Measured properties

formula	density (measured) [g/cm³]
As2O3 (cubic)	3.87
SiC (ceramic, α)	3.2
PtBi2 (Pa-3, pyrite, 298 K)	13.526
ZrSiO4 (zircon, high (non-metamict) type)	4.7
Zn (polycrystal, wire)	7.105
Fe2(PO4)O (Pnma, α)	4.039
Ca2Mg5Si8O22(OH)2 (tremolite)	2.9
Al2O3 (R-3c, corundum)	3.972
Be (fibre, given as relative density)	1.84
UF4(H2O)2.5	4.71
Cs (Im-3m, bcc, 5 K)	1.997
Sc2O3 (body-centred cubic)	3.864
(ZrO2)0.92(Y2O3)0.08 (cubic)	5.9
WS2 (R3m, 3R)	7.73
Cu4FeGe2S7 (monoclinic)	4.35
CaCO3 (Pnma, aragonite, calculated from X-ray cell)	2.944
BaZnSnS4 (orthorhombic, directly measured, not X-ray)	3.84
SrO (Fm-3m, rock salt, X-ray density, 298 K)	5.009
KCl (293 K)	1.984
CaFeSi2O6 (C2/c, hedenbergite, calculated from X-ray cell)	3.65
Mo0.168Nb0.832 (298 K)	8.86
MnSO4(H2O)5 (P-1)	2.03
CaSiO3 (P21/c, parawollastonite)	2.91
Fe2O3 (R-3c, hematite, 298 K)	5.274